When Al2O3 (corundum, sapphire) is measured, the refractive index is 1.8.

Researchers measured InSb and found that its refractive index is 4.

Researchers measured Na2BaMnTiB2Si6O20 (P6/m, at 589 nm, tienshanite, along c) and found that its refractive index is 1.7.

Researchers measured Na5Al3F14 (at 589 nm, chiolite, single listed index) and found that its refractive index is 1.3.

Researchers measured Si (at 299792 nm, at 1 THz, high resistivity) and found that its refractive index is 3.4.

When Mn3O4 (at 589 nm, hausmannite, along c) is measured, the refractive index is 2.1.

When Mg0.4Fe0.6SiO3 (at 589 nm, orthorhombic pyroxene (ferrohypersthene), least principal value) is measured, the refractive index is 1.7.

When KBr (transparent region) is measured, the refractive index is 1.5.

When YVO4 (at 1064 nm, Nd-doped laser crystal, in the basal plane) is measured, the refractive index is 2.

Researchers measured CaBa(CO3)2 (at 589 nm, alstonite, least principal value) and found that its refractive index is 1.5.

When GaAs (at 1150 nm) is measured, the refractive index is 3.4.

Researchers measured SiO2 (at 589 nm, quartz, lower of the two principal indices) and found that its refractive index is 1.5.